Q: What electronic permittivity has been measured for Yb2O3 (film, optical-region permittivity, evaporated thin film, amorphous or polycrystalline)?
A: 3.62.

Q: What electronic permittivity has been measured for AgGaSe2 (I-42d, along c, 300 K)?
A: 6.95.

Q: What electronic permittivity has been measured for RbBr (Fm-3m, NaCl structure)?
A: 2.33.

Q: What electronic permittivity has been measured for Sn (Fd-3m, α)?
A: 24.